The band gap in ZnGa₂Se₄ amounts to 2.2 eV. Cs₄GeP₄Se₁₂ is a semiconductor whose band gap is about 2.0 eV.